Laboratory data

[experimental] TaC (Fm-3m, B1): unit cell = a = 4.451 Å
[experimental] Mg4(OH)2(H2O)2Si6O15(H2O)4 (sepiolite): unit cell = a = 5.28 Å, b = 26.8 Å, c = 13.4 Å
[experimental] SrSn (CrB type): unit cell = a = 5.045 Å, b = 12.04 Å, c = 4.494 Å
[experimental] Ca2SiO4 (powder, β (larnite)): unit cell = a = 5.506 Å, b = 6.749 Å, c = 9.304 Å
[experimental] LaFe0.5V0.5O3 (GdFeO3 type, Pbnm setting): unit cell = a = 5.552 Å
[experimental] Ti0.225Co0.775 (cubic TiCo3): unit cell = a = 3.606 Å
[experimental] Sm17(Fe4B4)15 (P42/n): unit cell = c = 58.89 Å
[experimental] Ba5Ru3Na2O14 (P-62c, 10H perovskite): unit cell = a = 5.926 Å, c = 24.4 Å
[experimental] Tl2S (C6): unit cell = a = 12.22 Å, c = 18.21 Å
[experimental] VS2 (P-3m1): unit cell = a = 3.22 Å, c = 5.75 Å
[experimental] Sm0.72Y0.28S (gold phase, 298 K): unit cell = a = 5.706 Å
[experimental] Rh2MnGe (Fm-3m, L21, 298 K): unit cell = a = 5.993 Å
[experimental] MoC (face-centred cubic, quenched from Mo-C melt, alongside Mo2C): unit cell = a = 4.28 Å
[experimental] NbS1.6 (powder, hexagonal): unit cell = a = 3.338 Å, c = 17.827 Å
[experimental] RhSi (cubic): unit cell = a = 4.675 Å
[experimental] Na3Ca4(H2O)60Al11Si85O192 (mutinaite): unit cell = a = 20.201 Å, b = 19.991 Å, c = 13.469 Å
[experimental] Cu7.52GeSe5.52I0.48 (cubic): unit cell = a = 10.38 Å
[experimental] CuS (covellite): unit cell = a = 3.792 Å, c = 16.34 Å
[experimental] U (P42/mnm, β, phase stable above 668 C): unit cell = a = 10.759 Å, c = 5.656 Å
[experimental] Ni53Mn23.5Ga23.5 (polycrystal, 7M modulated martensite): unit cell = a = 6.08 Å, b = 5.78 Å, c = 5.53 Å
[experimental] Pb5(PO4)3Cl (pyromorphite, synthetic): unit cell = c = 7.351 Å
[experimental] VB (B_f (CrB type)): unit cell = a = 3.06 Å, b = 8.048 Å, c = 2.972 Å
[experimental] Na0.6VS2: unit cell = a = 3.311 Å
[experimental] SrTeO3 (monoclinic): unit cell = a = 28.341 Å, b = 5.941 Å, c = 28.658 Å
[experimental] PuO (Fm-3m, NaCl type, preparations of varying purity): unit cell = a = 4.96 Å
[experimental] KMoWO(PO4)(P2O7): unit cell = a = 8.818 Å, b = 9.157 Å, c = 12.384 Å
[experimental] Li2CoSiO4 (β_II, Pmn2_1): unit cell = a = 6.255 Å, b = 5.358 Å, c = 4.935 Å
[experimental] CoO (fcc, 298 K): unit cell = a = 4.26 Å
[experimental] CaMn(BeOH)2Si5O13(H2O)2 (chiavennite, natural, Italy): unit cell = a = 8.729 Å, b = 31.326 Å, c = 4.903 Å
[experimental] CdI2 (P-3m1, CdI2 type (C6)): unit cell = a = 4.26 Å, c = 6.86 Å
[experimental] K8P8O24(Te(OH)6)(H2O)2: unit cell = a = 11.315 Å, b = 10.67 Å, c = 7.547 Å
[experimental] Hg0.9Re0.1Ba2Ca2Cu3O8 (film, Hg-1223, nominal Re content, as-grown c-axis film on SrTiO3, likely strained): unit cell = c = 15.65 Å